composition, source, thermal conductivity [W/(m K)]
Cu (573 K), experimental, 369
Cu (873 K), experimental, 354
"Al2O3 (sapphire, along 36 deg to c, 77 K)", experimental, 1100
Si3N4 (293 K), experimental, 15
"La2Zr2O7 (Fd-3m, pyrochlore, 1273 K)", experimental, 1.6
"Pt (Fm-3m, fcc)", experimental, 73
"ZnO (ceramic, approximate, gel combustion powder, 1073 K)", experimental, 9.4
Mn2B, experimental, 6.6
Mg (fibre), experimental, 157
Cu (293 K), experimental, 383
"C (P63/mmc, graphite, along a)", experimental, 1950
"Ga (orthorhombic (oC8), 298 K)", experimental, 34
"Be (hexagonal close-packed, 373 K)", experimental, 169
"Cr2S3 (trigonal, 700 K)", experimental, 1.7
"Nd (polycrystal, 300 K)", experimental, 17
"CaF2 (crystal 2 of 2, 651 K)", experimental, 3
"SiC (ceramic, pressureless sintered, 1273 K)", experimental, 45
Cu0.53Ni0.47 (100 K), experimental, 17
"Ag9TlTe5 (p-type, 700 K)", experimental, 0.22
"Si3N4 (ceramic, hot-pressed, typical grade, 873 K)", experimental, 22
K (173 K), experimental, 105
"ZrSiO4 (ceramic, zircon, 1473 K)", experimental, 4
Fe2B (293 K), experimental, 30
Ag9TlTe5, experimental, 0.22
Ir (373 K), experimental, 145
CuO (293 K), experimental, 33
"Rb (solid, below melting point)", experimental, 58
"AlN (ceramic, hot pressed without additives, near theoretical density)", experimental, 80
"Al2O3 (R-3c, ceramic, corundum, sintered corundum, 673 K)", experimental, 8
"BeO (ceramic, 99.5% pure)", experimental, 215
Y3Al5O12 (152 K), experimental, 26
"Si (film, p-type polysilicon, resistivity 2.214 mohm cm, 300 K)", experimental, 31